Experimental results

| composition | effective paramagnetic moment [μB], measured |
|---|---|
| SmNi2B2C (modified Curie-Weiss fit, for Sm) | 0.6 |
| CrCl2 (distorted rutile, orthorhombic, for Cr) | 5.1 |
| BaRuF6 (BaGeF6 type, for Ru) | 3.08 |
| NpAs2 (P4/nmm, ZrSiS type, for Np) | 1.88 |
| CrTe (P63/mmc, NiAs type, approximate, for Cr) | 4 |
| NpRu2 (Fd-3m, cubic Laves phase (MgCu2 type), approximate, for Np) | 2.8 |
| UNi2 (P63/mmc, MgZn2 type, for U) | 2.5 |
| MnI2 (CdI2 type, for Mn) | 5.88 |